{"formula": "TiB2 (film, hexagonal, CVD film after 1150 C, 10 s anneal in Ar; lowest value obtained, about 4 times bulk)", "source": "experimental", "resistivity [μΩ cm]": 40}
{"formula": "Mo (polycrystal, 100 K)", "source": "experimental", "resistivity [μΩ cm]": 0.858}
{"formula": "NiSi2 (approximate value, silicide formed at 750 C)", "source": "experimental", "resistivity [μΩ cm]": 50}
{"formula": "Zn (P63/mmc, hcp, in the basal plane, 293 K)", "source": "experimental", "resistivity [μΩ cm]": 5.89}
{"formula": "Sr2ScCo0.5Fe0.5PO3 (P4/nmm, polycrystal, sintered pellet, minor secondary phases, 298 K)", "source": "experimental", "resistivity [μΩ cm]": 6000}
{"formula": "Bi (listed as dc conductivity, 298 K)", "source": "experimental", "resistivity [μΩ cm]": 115}
{"formula": "PtSi", "source": "experimental", "resistivity [μΩ cm]": 30}
{"formula": "ZrC (cubic, approximate)", "source": "experimental", "resistivity [μΩ cm]": 43}